Task: give the experimental result for UO2 (Fm-3m, fluorite).
Answer: melting point 3138 K

Q: What melting point has been measured for S (α (rhombic))?
A: 386 K.

Q: What melting point has been measured for CrCl2 (orthorhombic)?
A: 1097 K.

Task: give the experimental result for BaZrO3.
Answer: melting point 2873 K

Q: What melting point has been measured for CaAl2Si2O8 (liquidus temperature)?
A: 1823 K.

Task: give the experimental result for Cu3As.
Answer: melting point 1098 K

Q: What melting point has been measured for RuO4?
A: 298 K.

Q: What melting point has been measured for MgBr2(H2O)6?
A: 445.4 K.

Q: What melting point has been measured for NaI (Fm-3m, NaCl structure)?
A: 928 K.

Q: What melting point has been measured for LiBH4?
A: 541.15 K.

Q: What melting point has been measured for Fe (δ)?
A: 1808 K.

Task: give the experimental result for Cu0.911Ge0.089 (α(Cu) solid solution, liquidus temperature).
Answer: melting point 1293 K

Task: give the experimental result for Ne (fcc).
Answer: melting point 24.56 K

Q: What melting point has been measured for HfC (face-centered cubic, congruent maximum, at a carbon-deficient composition)?
A: 4203 K.

Task: give the experimental result for IF5.
Answer: melting point 282.7 K

Q: What melting point has been measured for NaSCN?
A: 580.7 K.

Task: give the experimental result for Ba2Cu(PO3)6 (P21/c, congruent).
Answer: melting point 1100 K

Task: give the experimental result for Ta.
Answer: melting point 3260 K

Q: What melting point has been measured for Ni3Al (incongruent, peritectic)?
A: 1668 K.

Task: give the experimental result for Sc2O3.
Answer: melting point 2660 K

Q: What melting point has been measured for Xe (solid)?
A: 161.65 K.

Q: What melting point has been measured for Dy2O3?
A: 2729 K.

Q: What melting point has been measured for Cu (polycrystal, oxygen-free copper, 99.9%)?
A: 1356 K.

Task: give the experimental result for HgIn2Se4 (I-4, melting point or solidus).
Answer: melting point 1100 K